compound, source, bond length [Å]
"AlTaO4 (P42/mnm, powder, rutile type, metal site shared by Al and Ta, for Al/Ta-O)", measured, 1.94
"Ca2AsO4Cl (Pbcm, spodiosite, shortest, Ca(2)-Cl, for Ca-Cl)", measured, 2.808
"(NH4)2SO4 (paraelectric, N(1)-H(2), for N-H, 298 K)", measured, 0.94
"YFe2O4 (R-3m, YbFe2O4 type, for Y-O)", measured, 2.269
"Tm (P63/mmc, hcp, for Tm-Tm, 298 K)", measured, 3.447
"In2CoS4 (Fd-3m, spinel, for Co-S)", measured, 2.46
"NbSb2 (C2/m, OsGe2 type, shortest Sb-Sb contact, within Sb2 layer, for Sb-Sb)", measured, 2.77
"GeTe (FCC, shorter of two Ge-Te distances, for Ge-Te)", measured, 2.8
"SiO2 (P42/mnm, stishovite, mean over the six bonds of the octahedral site, for Si-O)", measured, 1.775
"Se (alpha-Se type, for Se-Se)", measured, 2.37
"CuBr (4-coordinated Cu, for Cu-Br)", measured, 2.46
"K2MnF4 (I4/mmm, K2NiF4 type, Mn-F(1), apical F on 4e site, for Mn-F, 300 K)", measured, 2.111
"MnCl2 (CdX2 type (layered), for Mn-Cl)", measured, 2.593
Ga0.26In0.74As0.58P0.42 (for In-As), measured, 2.59
"Pu (δ, for Pu-Pu)", measured, 3.279
"Mg2P4O12 (C2/c, mean M-O distance, first of two six-coordinated cation sites, for Mg-O)", measured, 2.06